Laboratory data

## BeAl2O4 (at 589 nm, chrysoberyl, single value)
Measured results
refractive index: 1.75

## H2O (at 589 nm, ice)
Measured results
refractive index: 1.313

## Te (at 14000 nm, along c, 293 K)
Measured results
refractive index: 6.23

## CaCO3 (at 589 nm, aragonite, middle principal value)
Measured results
refractive index: 1.68